| formula | cohesive energy [eV per atom], measured |
|---|---|
| Am | 2.73 |
| Si (diamond, activation energy of sublimation, from vapour pressure against temperature) | 4.5 |
| Cs2O (atomization enthalpy at 298 K, from measured heats, 298 K) | 2.47 |
| AgI | 2.3 |
| Ni (298 K) | 4.51 |
| MoS2 | 5.18 |
| V (0 K) | 5.31 |
| SiO2 (α-tridymite, 0 K) | 6.3675 |
| FeI2 | 2.47 |
| Ag | 2.9642 |
| Ar (fcc) | 0.08 |
| Na (Im-3m, bcc) | 1.13 |
| VB2 (hexagonal, atomization energy from thermochemical data at 298 K, 298 K) | 6.43 |
| Pb (sublimation energy) | 2.04 |
| Rh (tabulated as surface binding energy, taken equal to cohesive energy) | 5.75 |
| Si (diamond) | 4.55 |
| Pb (heat of sublimation at 298 K, 298 K) | 2.01 |
| AlI3 | 2.46 |
| Gd (heat of atomization) | 4.12 |
| Cd (hcp) | 1.16 |
| Al (heat of sublimation) | 3.36 |
| NaCl | 3.25 |
| CuInSe2 (heat of atomization) | 3.239 |
| Pt (heat of sublimation, read off a published curve) | 5.55 |
| Ca (0 K) | 1.825 |
| GaSb (F-43m, zincblende) | 3 |
| V (bcc, sublimation enthalpy, 298 K) | 5.32 |
| Fe (heat of sublimation) | 4.12 |
| GeF2 | 4.19 |
| Ga (heat of sublimation) | 2.82 |
| LiF (Fm-3m, NaCl structure) | 4.39 |
| Rb (sublimation energy at room temperature, 298 K) | 0.82 |